Values from experiment

formula & method & melting point [°C] \\
\hline
SrSO4 (orthorhombic) & experiment & 1605 \\
Au2Bi (incongruent) & experiment & 373 \\
CuI & experiment & 600 \\
TiC0.786 & experiment & 3067 \\
Pt0.949Ir0.051 (liquidus temperature) & experiment & 1795 \\
La3Ga5SiO14 (P321, langasite) & experiment & 1470 \\
Mo2B5 & experiment & 2140 \\
Th (β, bcc) & experiment & 1755 \\